Reported measurements

By experiment, one obtains for SiC (approximate) a thermal conductivity of 4.9 W/(cm K). Measurements on BeO (alpha, 300 K) yield a thermal conductivity of 2.72 W/(cm K). Measurements on Te (along c, 373.2 K) yield a thermal conductivity of 0.0292 W/(cm K). By experiment, one obtains for InP (F-43m, zincblende, n-type, 7e15 to 2e17 cm-3 at 300 K, macrocrystalline, 500 K) a thermal conductivity of 0.3 W/(cm K). By experiment, one obtains for C (Fd-3m, diamond, approximate, extremely pure crystal, 298 K) a thermal conductivity of 20 W/(cm K). Measurements on S (rhombic, 300 K) yield a thermal conductivity of 0.0027 W/(cm K). Measurements on BaTiO3 (rhombohedral, along [100], 120 K) yield a thermal conductivity of 0.097 W/(cm K). By experiment, one obtains for C (Fd-3m, diamond, Type IIb, electrically conducting, 300 K) a thermal conductivity of 13.5 W/(cm K).